{"formula": "La0.2Ca0.8MnO3 (perovskite, C type)", "source": "measured", "magnetic order": "antiferromagnetic"}
{"formula": "FeWO4 (ferberite)", "source": "measured", "magnetic order": "antiferromagnetic"}
{"formula": "HoFeO3 (canted by Dzyaloshinskii-Moriya interaction)", "source": "measured", "magnetic order": "antiferromagnetic"}
{"formula": "Ni3Al", "source": "measured", "magnetic order": "ferromagnetic"}
{"formula": "Zn0.98Fe0.02O (powder, room-temperature ferromagnetism, solid-state reaction sample, 298 K)", "source": "measured", "magnetic order": "ferromagnetic"}
{"formula": "YbAlO3 (orthorhombic, metastable phase)", "source": "measured", "magnetic order": "antiferromagnetic"}
{"formula": "NiI2 (R-3m)", "source": "measured", "magnetic order": "antiferromagnetic"}
{"formula": "Fe2Cr0.99Mn0.01Al (B2 type, disordered)", "source": "measured", "magnetic order": "ferromagnetic"}
{"formula": "CeCoSi", "source": "measured", "magnetic order": "antiferromagnetic"}
{"formula": "Co2CrGa (Fm-3m, L2_1)", "source": "measured", "magnetic order": "ferromagnetic"}
{"formula": "Sr2MnO4 (β)", "source": "measured", "magnetic order": "antiferromagnetic"}
{"formula": "Ni (film, ultrathin film, few atomic layers)", "source": "measured", "magnetic order": "ferromagnetic"}
{"formula": "FeOCl", "source": "measured", "magnetic order": "antiferromagnetic"}
{"formula": "Pd0.99Fe0.01 (polycrystal)", "source": "measured", "magnetic order": "ferromagnetic"}
{"formula": "SmMnSi2 (Cmcm, TbFeSi2 type)", "source": "measured", "magnetic order": "ferromagnetic"}
{"formula": "Fe4(Fe(CN)6)3(H2O)14.8", "source": "measured", "magnetic order": "ferromagnetic"}
{"formula": "UPdSn (noncollinear, compensated)", "source": "measured", "magnetic order": "antiferromagnetic"}
{"formula": "NdFeO3 (perovskite)", "source": "measured", "magnetic order": "antiferromagnetic"}
{"formula": "PrFe12B6 (sample not single phase)", "source": "measured", "magnetic order": "ferromagnetic"}
{"formula": "Zn0.952Fe0.048O (P63mc, film, wurtzite, observed at room temperature, sputtered on Al2O3 (0001), 298 K)", "source": "measured", "magnetic order": "ferromagnetic"}
{"formula": "YBa2Cu3O6 (tetragonal)", "source": "measured", "magnetic order": "antiferromagnetic"}
{"formula": "TmRh4B4 (long-wavelength modulated, zero field)", "source": "measured", "magnetic order": "antiferromagnetic"}
{"formula": "Sr2YRuO6 (double perovskite, type I)", "source": "measured", "magnetic order": "antiferromagnetic"}
{"formula": "Cu0.9Co0.1Fe1.1Al0.9O4 (ceramic, spinel, 298 K)", "source": "measured", "magnetic order": "ferrimagnetic"}